Values from experiment

| formula | microindentation hardness [kgf/mm²], experimental |
|---|---|
| ThS (load 30 g) | 363 |
| CrSi (P213, B20, 100 g load) | 1000 |
| TbB12 (UB12 type, 100 g load) | 2600 |
| VC0.88 (50-100 g load) | 3000 |
| Al (work-hardened surface layer removed chemically, average of 10) | 19.3 |
| Ga2Te3 (defect zinc blende) | 240 |
| CuAlSe2 (10 and 20 g loads) | 210 |
| MnSiO3 (rhodonite) | 750 |